Laboratory data

Se (amorphous, for Se-Se) was studied experimentally, and its bond length equals 2.34 Å.